Measured properties

Task: give the experimental result for ZrSi2 (Cmcm, C49, 298 K).
Answer: formation enthalpy -151 kJ/mol

Q: What formation enthalpy has been measured for BeSO4(H2O)2 (298 K)?
A: -1820 kJ/mol.

Q: What formation enthalpy has been measured for PbCl2(NH3)8?
A: -1040 kJ/mol.

Task: give the experimental result for NO2ClO4 (solid, 298 K).
Answer: formation enthalpy 33 kJ/mol

Q: What formation enthalpy has been measured for FeMoO4?
A: -1070 kJ/mol.

Q: What formation enthalpy has been measured for CuSO4 (Pnma, chalcocyanite, 298.15 K)?
A: -771 kJ/mol.

Q: What formation enthalpy has been measured for CaSi2?
A: -151 kJ/mol.

Task: give the experimental result for PbSeO3 (monoclinic, 298 K).
Answer: formation enthalpy -538 kJ/mol

Q: What formation enthalpy has been measured for V2O5 (Pmmn, 298 K)?
A: -1560 kJ/mol.

Task: give the experimental result for Al0.1Cu0.9 ((Cu) solid solution, 298 K).
Answer: formation enthalpy -7.6 kJ/mol

Task: give the experimental result for MnFe2O4 (cubic, 298 K).
Answer: formation enthalpy -1230 kJ/mol

Q: What formation enthalpy has been measured for MnTiO3 (298 K)?
A: -1360 kJ/mol.

Q: What formation enthalpy has been measured for Al2O3 (α)?
A: -1680 kJ/mol.

Task: give the experimental result for TiF3 (298 K).
Answer: formation enthalpy -1440 kJ/mol

Q: What formation enthalpy has been measured for CaSO4(H2O)2 (gypsum, 298 K)?
A: -2020 kJ/mol.

Q: What formation enthalpy has been measured for Ca4Ti3O10 (298 K)?
A: -5670 kJ/mol.

Q: What formation enthalpy has been measured for Pt(OH)2 (powder, 298 K)?
A: -352 kJ/mol.

Q: What formation enthalpy has been measured for MgBr2 (298 K)?
A: -524 kJ/mol.

Q: What formation enthalpy has been measured for Be2SiO4 (trigonal)?
A: -2140 kJ/mol.

Task: give the experimental result for BeO (298 K).
Answer: formation enthalpy -599 kJ/mol

Task: give the experimental result for Pb3O4 (P42/mbc, minium, 298.15 K).
Answer: formation enthalpy -719 kJ/mol

Q: What formation enthalpy has been measured for Ca10(PO4)6F2 (apatite, 298.15 K)?
A: -13500 kJ/mol.

Task: give the experimental result for As2Se3 (amorphous, 298.15 K).
Answer: formation enthalpy -53 kJ/mol

Q: What formation enthalpy has been measured for VH0.5 (253 to 373 K)?
A: -18 kJ/mol.